Values from experiment

Q: What unit cell has been measured for Sn2S3 (orthorhombic)?
A: a = 8.878 Å, b = 3.751 Å, c = 14.02 Å.

Task: give the experimental result for Au0.47Mn0.53 (tetragonal, 47 at.% Au, 425 K).
Answer: unit cell c = 3.166 Å

Q: What unit cell has been measured for SiO2 (coesite)?
A: a = 7.136 Å.

Q: What unit cell has been measured for NH4Hg(SCN)3 (monoclinic)?
A: a = 11.185 Å, b = 4.08 Å, c = 10.935 Å.